Values from experiment

compound	density (experimental) [g/cm³]
Sn (specific gravity relative to water)	7.3
SrBPO5 (trigonal)	3.699
H6U(UO2SiO4)6(H2O)30 (P21/c, swamboite, calculated from X-ray cell)	4.064
Dy (298 K)	8.551
TiO (cubic)	4.95
Ag8SiTe6 (theoretical density from X-ray cell)	7.21
MnSO4(H2O) (szmikite)	3
Cu(IO3)(OH) (Pnma, salesite, calculated from X-ray cell)	4.888
MgSiO3 (enstatite, natural colorless gem, Sri Lanka, may contain minor Fe)	3.25
S (P21/c, β-S8 (monoclinic))	1.94
CuInSe2 (zincblende)	5.55
Zn(BF4)2(H2O)6	2.12
CaMnFe(PO4)2(OH)(H2O)4 (Pbca, manganosegelerite, calculated from X-ray cell)	2.74
MoSi2 (tetragonal)	6.28
Na4Ca4Si6O18 (combeite, measured specific gravity)	2.84
Se (amorphous, film, stabilized a-Se, vacuum deposited)	4.3